Laboratory data

compound, source, density [g/cm³]
Na3CeSi6O15(H2O)6 (sazhinite), experimental, 2.61
Ag3Sb (dyscrasite), experimental, 9.7
"Si3N4 (P63/m, β)", experimental, 3.19
"NaMnPO4 (Pnma, natrophilite, natural mineral)", experimental, 3.41